Laboratory data

| compound | density [g/cm³], experimental |
|---|---|
| Nb (Im-3m, bcc) | 8.567 |